compound, source, Poisson's ratio
"CaCO3 (calcite, isotropic polycrystal average)", measured, 0.32
"BeO (ceramic, α, hexagonal, 99% pure, density 2.90 g/cm3, about 96% dense)", measured, 0.26
"Al2O3 (film, thermally grown oxide)", measured, 0.22
Rh, measured, 0.26